Reported measurements

Pt0.958W0.042 (nominal composition, converted from wt%) was studied experimentally, and its resistivity equals 36 μΩ cm.
Cd (hexagonal, 273 K) was studied experimentally, and its resistivity equals 6.67 μΩ cm.
Sn (along c, 298 K) was studied experimentally, and its resistivity equals 14.3 μΩ cm.
YBa2Cu3O7 (film, conductivity at 35 GHz, approximate, oxygen content 7-delta, mainly c-axis oriented film on LaAlO3, in the basal plane, 298 K) was studied experimentally, and its resistivity equals 256 μΩ cm.
Pr (dhcp, 298 K) was studied experimentally, and its resistivity equals 70 μΩ cm.
As measured, VN0.80 (300 K) is found to have a resistivity of 96 μΩ cm.
As measured, CuAl2 (body-centered tetragonal) is found to have a resistivity of 8 μΩ cm.
As measured, Pt (approximate conductivity) is found to have a resistivity of 10.6 μΩ cm.